Measured properties

| composition | activation energy of diffusion [kJ/mol], experimental |
|---|---|
| Fe (γ, for Fe) | 279 |
| Cr0.110Fe0.554Ni0.336 (polycrystal, for Cr, 1298 to 1548 K) | 299.1 |
| V (interstitial N, relaxation peak at 1 Hz, for N, 545 K) | 142.7 |
| V (chemical diffusion, combined data, for O, 333 to 2098 K) | 123.5 |
| U (γ, for H, 1020 to 1250 K) | 48.5 |
| Fe (Fm-3m, polycrystal, γ, for Hf, 1438 to 1593 K) | 473.1 |
| Pd (fit to many combined measurements, for H) | 25.1 |
| Mo (chemical interdiffusion, for Nb, 2073 to 2438 K) | 573.6 |